[measured] BeF2 (quartz type, 298 K): heat capacity = 51.84 J/(mol K)
[measured] RbCl (283 K): heat capacity = 50.6 J/(mol K)
[measured] Al2O3 (ceramic, substrate ceramic, density 3.76 g/cm3): heat capacity = 76.5 J/(mol K)
[measured] Fe (Im-3m): heat capacity = 24.92 J/(mol K)
[measured] Sb (298 K): heat capacity = 25.44 J/(mol K)
[measured] As (metallic, 301 K): heat capacity = 24.2 J/(mol K)
[measured] Cr0.95V0.05 (Im-3m, bcc, 293 K): heat capacity = 23.3 J/(mol K)
[measured] AlCl3 (298.15 K): heat capacity = 90.36 J/(mol K)
[measured] BaO (298 K): heat capacity = 47 J/(mol K)
[measured] C (Fd-3m, diamond, 298 K): heat capacity = 6.3 J/(mol K)
[measured] Al2O3 (sapphire, 300 K): heat capacity = 78 J/(mol K)
[measured] CuS (covellite, natural mineral, 294.6 K): heat capacity = 47.44 J/(mol K)
[measured] PbI2 (298 K): heat capacity = 77.4 J/(mol K)
[measured] Na2S2O3(H2O)5 (solid): heat capacity = 365 J/(mol K)
[measured] Fe (Im-3m, bcc, high-purity iron, 293 K): heat capacity = 24.8 J/(mol K)
[measured] S (rhombic, 298 K): heat capacity = 22.64 J/(mol K)
[measured] PuCl3 (P63/m, 298 K): heat capacity = 102.8 J/(mol K)
[measured] NaBr (298 K): heat capacity = 51 J/(mol K)
[measured] Bi2S3: heat capacity = 129 J/(mol K)
[measured] Ag (298 K): heat capacity = 24.9 J/(mol K)
[measured] Sc (298.15 K): heat capacity = 25.57 J/(mol K)
[measured] C (diamond, mean over 0 to 100 C, 273 to 373 K): heat capacity = 6.25 J/(mol K)
[measured] SnS: heat capacity = 52.84 J/(mol K)
[measured] V (298 K): heat capacity = 24.6 J/(mol K)